YBa2Cu3O7 (film, highest among films on MgO, near-123 composition) | experimental | superconducting temperature 89 K
HgBa2Ca2Cu3O8 (tetragonal, 1223) | experimental | superconducting temperature 133 K
Nb0.9Ti0.1N0.83C0.16 (Fm-3m, B1 (NaCl), onset; metal ratio nominal, N and C contents analysed) | experimental | superconducting temperature 17.7 K
Nb3Al (Pm-3n, film, A15, reacted Nb/Al multilayer at 800 C, probably slightly Al-deficient, broad transition) | experimental | superconducting temperature 16 K
Nb (bcc) | experimental | superconducting temperature 9.13 K
Pd1.75Te2 (P-3m1, C6) | experimental | superconducting temperature 2.25 K
Nb3Ge (Pm-3n, A15, midpoint, neutron irradiated to 2.1e19 n/cm2, disordered) | experimental | superconducting temperature 8.3 K
Bi2Sr2Ca2Cu3O10 (nominal formula, oxygen content variable) | experimental | superconducting temperature 110 K
Y0.2La0.2Sm0.2Eu0.2Gd0.2Ba2Cu3O7 (polycrystal, oxygen content 7-δ, nominal composition) | experimental | superconducting temperature 93.4 K
Ta0.2233Nb0.2233V0.2233Hf0.11Zr0.11Ti0.11 (bcc) | experimental | superconducting temperature 4.3 K
DyBa2Cu3O7 (Pmmm, polycrystal, orthorhombic, transition width 3.1 K) | experimental | superconducting temperature 89.5 K
YBa2Cu3O6.92 (optimally doped) | experimental | superconducting temperature 92 K
Bi2Sr2CuO6 (orthorhombic, unspecified oxygen excess delta) | experimental | superconducting temperature 8.5 K
Tl2Ba2Ca2Cu3O10 (2223) | experimental | superconducting temperature 120 K
Ba2YCu3O7 (orthorhombic anion-deficient perovskite) | experimental | superconducting temperature 93 K
Nd1.85Ce0.15CuO4 (approximate value, slightly oxygen-deficient (O4-delta)) | experimental | superconducting temperature 20 K